Values from experiment

In the laboratory, GaAs (at 10000 nm, r41) shows a Pockels coefficient of 1.6 pm/V.

According to lab measurements, LiTaO3 (at 633 nm, r22, unclamped (low frequency)) has a Pockels coefficient of -0.2 pm/V.

According to lab measurements, CdS (r13, unclamped) has a Pockels coefficient of 1.1 pm/V.

According to lab measurements, InP (F-43m, zincblende, r41, 300 K) has a Pockels coefficient of 1.3 pm/V.

According to lab measurements, LiTaO3 (r33, unclamped (low frequency), 298 K) has a Pockels coefficient of 33 pm/V.

In the laboratory, CdS (at 630 nm, hexagonal, class 6mm, r33) shows a Pockels coefficient of 2.4 pm/V.

According to lab measurements, NaBrO3 (at 633 nm, r41 (r123), unclamped, about 10 kHz) has a Pockels coefficient of 0.57 pm/V.

According to lab measurements, LiNbO3 (at 633 nm, r22 (r222), unclamped, 1.7 mol% In-doped congruent, 298 K) has a Pockels coefficient of 4.6 pm/V.

In the laboratory, NH4H2PO4 (r41) shows a Pockels coefficient of 20.6 pm/V.

In the laboratory, CdTe (r14) shows a Pockels coefficient of 5.6 pm/V.

In the laboratory, SrB4O7 (at 633 nm, r23 (printed r223), 295 K) shows a Pockels coefficient of 0.78 pm/V.

In the laboratory, LiNbO3 (effective r_c, combination of r33 and r13, unclamped (constant stress)) shows a Pockels coefficient of 19 pm/V.